Task: give the experimental result for AgGaGeS4 (effective coefficient, 302 K).
Answer: piezoelectric coefficient d33 9.6 pC/N

Task: give the experimental result for Pb0.9Ba0.1Zn0.3Nb0.6Ti0.1O3 (ceramic, perovskite, sintered, 94-96% dense).
Answer: piezoelectric coefficient d33 290 pC/N

Q: What piezoelectric coefficient d33 has been measured for PbNb2O6 (ceramic, polarized ceramic, 298 K)?
A: 80.1 pC/N.

Task: give the experimental result for Bi0.33Pb0.47Ba0.2Fe0.33Ti0.47Zr0.2O3 (ceramic, perovskite).
Answer: piezoelectric coefficient d33 270 pC/N

Task: give the experimental result for BaTiO3 (ceramic, poled, typical value).
Answer: piezoelectric coefficient d33 149 pC/N

Q: What piezoelectric coefficient d33 has been measured for BaTiO3 (ceramic, sintered, made by direct writing)?
A: 200 pC/N.

Task: give the experimental result for Pb(Zr0.3478Ti0.3922Ni0.052Zn0.0347Nb0.1733)O3 (ceramic, tetragonal perovskite, poled, 1.66 um grains, 95% dense, 298 K).
Answer: piezoelectric coefficient d33 320 pC/N

Task: give the experimental result for (Ba0.85Ca0.15)(Ti0.9Zr0.1)O3 (ceramic, doped with 0.2 wt% CeO2 and 0.6 wt% Li2CO3, poled).
Answer: piezoelectric coefficient d33 436 pC/N

Task: give the experimental result for PbTi0.45Zr0.55O3 (ceramic).
Answer: piezoelectric coefficient d33 130 pC/N

Q: What piezoelectric coefficient d33 has been measured for K0.5Na0.5NbO3 (ceramic, conventionally sintered, not fully dense, 4.25 g/cm3)?
A: 80 pC/N.

Task: give the experimental result for Bi0.5Na0.5TiO3 (film, thin film on substrate).
Answer: piezoelectric coefficient d33 24.8 pC/N

Task: give the experimental result for Bi0.34Pb0.66Sc0.34Ti0.66O3 (tetragonal perovskite, [001] poled, along [001]).
Answer: piezoelectric coefficient d33 200 pC/N